compound, source, microindentation hardness [GPa]
"BaB6 (load 1 N, 298 K)", measured, 29.4
"Cr2N (film, diffusion layer on chromized iron)", measured, 15
MgAl2O4 (ceramic), measured, 16.45
Nb3Si, measured, 5.5
"MoB (δ, tetragonal)", measured, 25
"BAs (F-43m, sphalerite, approximate value)", measured, 19
"ZrB2 (P6/mmm, ceramic, AlB2 type (C32))", measured, 22.1
"Co2B (0.5 N load, 298 K)", measured, 11.3
"Al36.2O54.6Ti9.2 (amorphous, film, as-deposited by electron-beam evaporation)", measured, 8.5
"Be12Nb (polycrystal, tetragonal, 296 K)", measured, 13.7
"Ti0.834Nb0.145Al0.021N (film, arc-deposited coating under residual compressive stress, 298 K)", measured, 37.6
"ZrO2 (film, 1 um sputtered coating on steel, with Nb, Cr and Fe impurities)", measured, 14.5
"ZnS (F-43m, zincblende)", measured, 1.78
ZrSi, measured, 10.3
NbC (2003 K), measured, 0.28
AgInTe2, measured, 1.864
Si, measured, 11.27
"Cr (Berkovich indenter, 2 N load)", measured, 1.7
"ScB2 (load 2 N, 298 K)", measured, 17.4
WB (tetragonal), measured, 37.5